ZrN was studied experimentally, and its microindentation hardness equals 16 GPa.
As measured, Si3B3N7C5 (amorphous, polymer-derived, bulk density 1.93 g/cm3) is found to have a microindentation hardness of 8.5 GPa.
As measured, GaAs is found to have a microindentation hardness of 7.2 GPa.
As measured, Al2O3 (R-3c, corundum, synthetic leucosapphire, load 0.98 N) is found to have a microindentation hardness of 25 GPa.
As measured, MoB (β, load 0.5 N, 298 K) is found to have a microindentation hardness of 24 GPa.
Hf0.2Zr0.2Ti0.2Ta0.2Mo0.2B2 (ceramic, load 1.96 N) was studied experimentally, and its microindentation hardness equals 25 GPa.
As measured, CdSiAs2 is found to have a microindentation hardness of 6.8 GPa.
As measured, MoB (α, load 0.5 N, 298 K) is found to have a microindentation hardness of 23 GPa.